Band gap
- gallium(II) selenide (GaSe): 2.05 eV
- Ni2MnGa: 0 eV